According to lab measurements, Ga (orthorhombic, along b, 273 to 293 K) has a linear thermal expansion coefficient of 31.5 10⁻⁶/K. According to lab measurements, Pt (annealed, commercial purity, 293 K) has a linear thermal expansion coefficient of 9.1 10⁻⁶/K. According to lab measurements, CePO4 (P21/c, monazite, 1573 K) has a linear thermal expansion coefficient of 11 10⁻⁶/K. In the laboratory, V (200 K) shows a linear thermal expansion coefficient of 8.31 10⁻⁶/K. In the laboratory, Y2O3 (cubic, 922 to 1800 K) shows a linear thermal expansion coefficient of 9.36 10⁻⁶/K. In the laboratory, CuI (200 K) shows a linear thermal expansion coefficient of 15.2 10⁻⁶/K. According to lab measurements, Al6Si2O13 (ceramic, mullite, 293 to 473 K) has a linear thermal expansion coefficient of 4 10⁻⁶/K. According to lab measurements, Nd0.5Sr0.5CoO3 (Pnma, ceramic, orthorhombic GdFeO3-type perovskite, average on heating in air, oxygen content 3-delta) has a linear thermal expansion coefficient of 18.9 10⁻⁶/K.